| composition | defect level above the valence band [eV], measured |
|---|---|
| Ge (substitutional, acceptor -/2-, Arrhenius activation energy, p-type high-purity, for Cu) | 0.322 |
| La2CuO4 (acceptor, impurity binding energy at light oxygen doping, for excess oxygen) | 0.035 |
| GaP (thermal ionization, melt-grown, for Mn) | 0.4 |
| Si (diffused Fe, level depends on quenching rate, for Fe) | 0.33 |
| Ge (attributed to donor impurity + two vacancies complex, irradiated, for Bi-divacancy complex) | 0.16 |
| Si (+/2+ transition, for vacancy) | 0.13 |
| Si (donor, ++/+ transition, for vacancy) | 0.13 |
| GaP (deep acceptor, for Mn) | 0.4 |
| GaAs (Cr-related centre, hole emission activation energy, for Cr) | 0.78 |
| Si (interstitial Fe with substitutional B, (+/0), proposed identity, for Fe-B pair) | 0.1 |
| GaP (acceptor, neutral state ionization, approximate value, for Ni) | 0.5 |
| Si (acceptor level in In-doped Si, tentative assignment, for In-C pair) | 0.11 |
| Si (donor, interstitial Fe, substitutional In, for In-Fe pair) | 0.16 |
| Si (donor, for Au) | 0.33 |
| Ge (acceptor, singly charged, for Mn) | 0.16 |
| Si (majority-carrier trap, p-type Czochralski Si, for plate-like oxygen precipitate) | 0.43 |